Some typical values of the band gap are 3.1 eV for ZnDy2S4 and 1.6 eV for Cu3DyS3.